- Cu2O (direct, approximate): band gap (experimental) 2.2 eV
- GaSe (P-6m2, ε, indirect, extrapolated to zero pressure from high-pressure data, optical absorption, 300 K): band gap (experimental) 1.97 eV
- Si (film, microcrystalline solar cell absorber layer): band gap (experimental) 1.1 eV
- ZnSe (F-43m, zincblende): band gap (experimental) 2.69 eV
- GeSe (orthorhombic, approximate value): band gap (experimental) 1.2 eV
- GaP: band gap (experimental) 2.21 eV
- Ag2S: band gap (experimental) 1.1 eV
- TiO2 (I41/amd, anatase): band gap (experimental) 3.25 eV
- TiO2 (300 K): band gap (experimental) 3.12 eV
- Si3N4 (amorphous, film, LPCVD silicon nitride, approximate value): band gap (experimental) 5.0 eV
- Ru2Ge3 (polycrystal, room-temperature modification, thermal gap, resistivity vs temperature, 550 to 700 K): band gap (experimental) 0.52 eV
- KF (approximate, exciton absorption not clearly separated, optical absorption): band gap (experimental) 11.0 eV